## MgO (800 K)
Lab-measured results
volume thermal expansion coefficient: 43.1 10⁻⁶/K

## CaMgSi2O6 (diopside, 293 to 673 K)
Lab-measured results
volume thermal expansion coefficient: 25.1 10⁻⁶/K

## NaI (mean over range, 89 to 194 K)
Lab-measured results
volume thermal expansion coefficient: 123 10⁻⁶/K

## RbCl (fcc, 300 K)
Lab-measured results
volume thermal expansion coefficient: 120 10⁻⁶/K

## Ni (573 K)
Lab-measured results
volume thermal expansion coefficient: 46.5 10⁻⁶/K

## BaZrO3 (perovskite, 293 to 873 K)
Lab-measured results
volume thermal expansion coefficient: 20.6 10⁻⁶/K

## Ag (298 K)
Lab-measured results
volume thermal expansion coefficient: 59.4 10⁻⁶/K

## CsAl(SO4)2(H2O)12 (298 K)
Lab-measured results
volume thermal expansion coefficient: 84 10⁻⁶/K

## Fe2SiO4 (α, 298 K)
Lab-measured results
volume thermal expansion coefficient: 26 10⁻⁶/K

## AlI3 (195 to 290 K)
Lab-measured results
volume thermal expansion coefficient: 230 10⁻⁶/K

## Na2B4O7(H2O)10 (C2/c, borax, 85 to 290 K)
Lab-measured results
volume thermal expansion coefficient: 100 10⁻⁶/K

## Ca3Fe2Si3O12 (Ia-3d, garnet, 300 K)
Lab-measured results
volume thermal expansion coefficient: 20.6 10⁻⁶/K

## Er2(WO4)3 (Pbcn, orthorhombic, 473 to 1073 K)
Lab-measured results
volume thermal expansion coefficient: -20.1 10⁻⁶/K

## NaCl (Fm-3m, rock salt, 295 K)
Lab-measured results
volume thermal expansion coefficient: 119.7 10⁻⁶/K

## RbI (Fm-3m, rock salt, 298 K)
Lab-measured results
volume thermal expansion coefficient: 118.5 10⁻⁶/K

## Pb0.8La0.2TiO3 (ceramic, tetragonal perovskite, mean, 298 to 403 K)
Lab-measured results
volume thermal expansion coefficient: -1.1 10⁻⁶/K